Measured properties

compound & method & pressure derivative of the bulk modulus \\
\hline
Fe0.866Si0.134 (α (bcc)) & experiment & 4.3 \\
Fe5Si3 (P63/mcm, hexagonal P6_3/mcm, third-order Birch-Murnaghan fit, V0 fixed, 298 K) & experiment & 3.6 \\